Tl2Ba2Ca2Cu3O10 (film, 2223, encapsulated growth on LaAlO3) by measurement -> superconducting temperature 120 K
Nb0.75Zr0.25 (Im-3m, bcc) by measurement -> superconducting temperature 10.6 K
Nb0.757Ge0.243 (Pm-3n, film, A15, onset) by measurement -> superconducting temperature 20.1 K
Nb (film, 15 nm thick film on sapphire) by measurement -> superconducting temperature 8.09 K
TlBa2Ca2Cu3O9 (Tl-1223, self-flux grown, nominal oxygen content) by measurement -> superconducting temperature 120 K
Nb (film, films undoped or lightly doped with O, V or Ge) by measurement -> superconducting temperature 9.2 K
CoTi2 (Fe3W3 type) by measurement -> superconducting temperature 3.44 K
Al (EPT-76 assigned reference temperature) by measurement -> superconducting temperature 1.1796 K
Ca3Al2O5Fe2As2 (I4/mmm, 32522 type, maximum Tc) by measurement -> superconducting temperature 30 K
Nb3Ge (Pm-3n, A15, approximate, metastable, not exactly 3:1 stoichiometry) by measurement -> superconducting temperature 23 K
Ca2Al3Si4 (Cmc21, prepared under high pressure) by measurement -> superconducting temperature 6.4 K
Nb3Sn (fused at 1500 C, annealed at 1250 C) by measurement -> superconducting temperature 18.08 K
SrNi2Ge2 (I4/mmm, ThCr2Si2 type) by measurement -> superconducting temperature 0.92 K
NbSe2 by measurement -> superconducting temperature 7.4 K
HgBa2CaCu2O6 (Hg-1212, highest reported) by measurement -> superconducting temperature 128 K
W3P (tetragonal) by measurement -> superconducting temperature 2.26 K
Sn (film, highest value, enhanced by optimised thin-film deposition) by measurement -> superconducting temperature 6 K
V3Ga (Pm-3n, A15, maximum versus composition, close to 25 at.% Ga) by measurement -> superconducting temperature 15.3 K
YBa2Cu4O8 (approximate value) by measurement -> superconducting temperature 80 K
La1.6Sr0.4Ca0.8Y0.2Cu2O6 (I4/mmm, ceramic, 326 structure, tetragonal, onset, nominal composition, O2-HIP annealed) by measurement -> superconducting temperature 47 K
SrTiO3 (cubic perovskite, oxygen-deficient, SrTiO3-delta) by measurement -> superconducting temperature 0.43 K
La1.9Sr0.1CuO4 (possibly oxygen deficient) by measurement -> superconducting temperature 12 K
La2O2Bi3AgS6 by measurement -> superconducting temperature 0.5 K
La4Sb3 (I-43d, anti-Th3P4 type) by measurement -> superconducting temperature 0.25 K